Laboratory data

When Ag2CO3 is measured, the density is 6070 kg/m³.
When C (diamond) is measured, the density is 3511 kg/m³.
Researchers measured Mo2C (P63/mmc, β, Fe2N type) and found that its density is 9180 kg/m³.
Researchers measured LiF (298 K) and found that its density is 2601 kg/m³.
Researchers measured CaSO4 (anhydrite) and found that its density is 2970 kg/m³.
When CaSiO3 (α) is measured, the density is 2905 kg/m³.
When ZnS (P63mc, wurtzite) is measured, the density is 4030 kg/m³.
Researchers measured CO (solid, 65 K) and found that its density is 929 kg/m³.
Researchers measured Gd (polycrystal, 1000 K) and found that its density is 7818 kg/m³.
Researchers measured Fe (bcc, solid at the melting point) and found that its density is 7265 kg/m³.
Researchers measured Fe (Armco, 99.92% pure) and found that its density is 7850 kg/m³.
When P (yellow, 293 K) is measured, the density is 1819 kg/m³.
When Mg3(PO4)2(H2O)22 (288 K) is measured, the density is 1640 kg/m³.
Researchers measured CaSO4(H2O)0.8 (P3121, hemihydrate, trigonal) and found that its density is 2783 kg/m³.
Researchers measured Ca4Al6Si6O24CO3 (meionite (scapolite group)) and found that its density is 2760 kg/m³.
When Sm (α-Sm, 298 K) is measured, the density is 7536 kg/m³.
Researchers measured V2C (P63/mmc, Fe2N type) and found that its density is 5750 kg/m³.
When V3Si (Pm-3n, A15, Cr3Si type) is measured, the density is 5740 kg/m³.
Researchers measured SiO2 (amorphous, fused silica, rounded building-design value) and found that its density is 2200 kg/m³.
When H2O (ice, 263 K) is measured, the density is 918.6 kg/m³.
When B4C (ceramic, hot-pressed) is measured, the density is 2500 kg/m³.
Researchers measured WC (hexagonal) and found that its density is 15630 kg/m³.
When Fe2O3 (P4132, γ (maghemite)) is measured, the density is 4860 kg/m³.
When HfSi2 is measured, the density is 8030 kg/m³.